compound, source, activation energy of diffusion [kcal/mol]
"Nb0.3Ta0.7 (chemical interdiffusion, for Nb, 2273 to 2653 K)", measured, 94
"Ni (for Cu, 1327 to 1632 K)", measured, 61.7
"Al (fcc, slight Arrhenius curvature, for Al)", measured, 28.75
"C (graphite, for Ag, in the basal plane, 1023 to 1323 K)", measured, 64.3
"Pt (Fm-3m, polycrystal, fcc, for Pt, 1598 to 1873 K)", measured, 68.2
"SiO2 (amorphous, silica glass, for H2, 973 to 1273 K)", measured, 15.8
"CaCO3 (calcite, 99.5% CaCO3, 0.5% MgCO3, for CO2)", measured, 58
"Rh0.7W0.3 (interdiffusion, for Rh, 1573 to 2073 K)", measured, 43.4
"RbAl11O17 (P63/mmc, beta alumina, for Rb, 473 to 673 K)", measured, 7.18
"Fe0.9948Ni0.0052 (polycrystal, γ, for Ni)", measured, 69.33
Pd0.97Ni0.03 (for T), measured, 5.6
"Ag (for Ag, 773 to 1173 K)", measured, 44.27
"SiO2 (amorphous, isotope Ne-22, for Ne, 713 to 1258 K)", measured, 11.34
"Na2Al2Si3O10(H2O)2 (natrolite, self-diffusion of zeolitic water, for H2O)", measured, 15
"Ni0.506Co0.494 (for Ni, 1377 to 1620 K)", measured, 61.1